Experimental results

composition & method & formation enthalpy [kJ/mol] \\
\hline
Mo5Si3 (tetragonal) & experiment & -310.2 \\
MnS2 (hauserite, 298.15 K) & experiment & -223.8 \\
SrB4O7 (orthorhombic, 298 K) & experiment & -3332.6 \\
MnO2 (TiO2 type) & experiment & -520 \\
ThCl4 (tetragonal, 298 K) & experiment & -1190 \\
TiCl2 (trigonal) & experiment & -517 \\
Ga2O3 (β, monoclinic) & experiment & -1089.1 \\
NiI2 (298 K) & experiment & -96.65 \\
Na2H2P2O7 (monoclinic, 298 K) & experiment & -2764 \\
CaC2 (tetragonal) & experiment & -62 \\
Sb2S3 (amorphous, orange) & experiment & -151 \\
Th(SO4)2 (298 K) & experiment & -2542.6 \\